SnO2 (298 K) by measurement -> formation enthalpy -580 kJ/mol